By experiment, one obtains for Mn3(B(OH)4)(PO4)(OH)2 (seamanite) a unit cell of a = 7.823 Å, b = 15.14 Å, c = 6.7 Å. Measurements on RbPb2Cl5 (monoclinic) yield a unit cell of a = 8.959 Å, b = 7.973 Å, c = 12.492 Å. Measurements on Tl2Ba2Ca2Cu3O10 (film, 2223, on MgO(100)) yield a unit cell of c = 35.647 Å. By experiment, one obtains for CsAlSiO4 (ABW zeolite) a unit cell of a = 8.907 Å, b = 9.435 Å, c = 5.435 Å. Measurements on ReSi1.75 (triclinic, distorted C11b) yield a unit cell of a = 3.139 Å, b = 3.121 Å, c = 7.67 Å. By experiment, one obtains for YPrPbSi2S8 (trigonal) a unit cell of a = 8.905 Å, c = 26.312 Å. Measurements on BaNa2Ti2Si4O12O2 (batisite) yield a unit cell of a = 8.1 Å, b = 10.4 Å, c = 13.85 Å. By experiment, one obtains for SiO2 (coesite) a unit cell of a = 7.135 Å, b = 12.372 Å, c = 7.173 Å.